Laboratory data

| compound | Vickers hardness [kgf/mm²], experimental |
|---|---|
| AlF3(H2O)3 (P4/n, rosenbergite, 15 g load) | 103 |
| Ir | 220 |